Laboratory data

## ZrO(OH)2 (298 K)
Experimental results
formation enthalpy: -338 kcal/mol

## (NaPO3)3 (298 K)
Experimental results
formation enthalpy: -873 kcal/mol